Measured properties

MnMg2Cl6(H2O)12 | measured | unit cell a = 9.74 Å, c = 11.33 Å
Ti(B0.69N0.24O0.04C0.03)1.65 (P6/mmm, film, AlB2 type, nanocrystalline sputtered film, approximate composition from AES) | measured | unit cell a = 3.083 Å, c = 3.246 Å
Dy(Ti0.5W0.5)O4 (I41/a, scheelite) | measured | unit cell a = 5.142 Å, c = 11.077 Å
CaZn2Si2O7(H2O) (junitoite) | measured | unit cell a = 12.51 Å, b = 6.318 Å, c = 8.561 Å
Sn (β (white, tetragonal)) | measured | unit cell a = 5.83 Å, c = 3.18 Å
EuBa2Cu3O7 (polycrystal, oxygen deficiency delta not determined, 300 K) | measured | unit cell c = 11.722 Å
Ba(Sm0.5Nb0.5)O3 (perovskite, (NH4)3FeF6 structure) | measured | unit cell a = 8.518 Å
Re (P63/mmc, hcp) | measured | unit cell a = 2.762 Å, c = 4.457 Å
GdB6 (cubic) | measured | unit cell a = 4.107 Å
Al2O3 (γ, conventional cubic cell, tripled supercell proposed) | measured | unit cell a = 7.9 Å
Li2CoSiO4 (Pmn21 orthorhombic, prepared by solution reaction) | measured | unit cell a = 6.287 Å, b = 5.353 Å, c = 4.939 Å
Sm (R-3m, Sm type, rhombohedral, hexagonal axes, 298 K) | measured | unit cell a = 3.626 Å, c = 26.18 Å
Si3N4 (P63/m, β) | measured | unit cell a = 7.627 Å, c = 2.918 Å
VH0.05 (Im-3m, α, bcc) | measured | unit cell a = 3.037 Å
BaTiGe3O9 (benitoite type, 1433 K) | measured | unit cell a = 6.8 Å, c = 10.04 Å
SiO2 (P6222, β-quartz) | measured | unit cell a = 5.01 Å, c = 5.446 Å
Ba2ZnAlF9 (orthorhombic Ba2ZnAlF9 type) | measured | unit cell a = 17.841 Å, b = 5.542 Å, c = 7.362 Å
SrLaGaO4 | measured | unit cell a = 3.843 Å
Li0.5Mn0.5Cl1.5 (R-3m, powder, rhombohedral, hexagonal axes, 298 K) | measured | unit cell a = 3.702 Å, c = 17.559 Å
Ca0.9Li0.13Ge1.97 (P63mc, stacking variant of CaSi2 type) | measured | unit cell a = 3.98 Å, c = 10.19 Å
YbSi1.4 (P6/mmm, AlB2 type, Si-deficient, nominal z about 0.6) | measured | unit cell a = 3.762 Å, c = 4.092 Å
Cu3P (Cu3As type, hexagonal) | measured | unit cell a = 6.95 Å, c = 7.15 Å
PrBa2NbO6 (Fm-3m) | measured | unit cell a = 8.532 Å
Mg2MnO4 (cubic) | measured | unit cell a = 8.38 Å
Cu (Fm-3m, fcc) | measured | unit cell a = 3.616 Å
Na3P11 (plastic, tP28, 873 K) | measured | unit cell a = 10.21 Å, c = 7.31 Å
Sc5Rh4Si10 (P4/mbm, Sc5Co4Si10 type) | measured | unit cell c = 4.03 Å
Cd3(Co(CN)6)2(H2O)12 (Fm-3m) | measured | unit cell a = 10.6 Å
Sn4Pb4FeSb2S15 (incaite, pseudo-tetragonal layer of misfit structure) | measured | unit cell a = 86.23 Å, b = 5.79 Å, c = 34.98 Å
Li (Im-3m, isotopically 7Li, 298 K) | measured | unit cell a = 3.509 Å
CsCl (rock-salt) | measured | unit cell a = 7.034 Å
MoS2 (R3m, 3R) | measured | unit cell a = 3.162 Å, c = 18.367 Å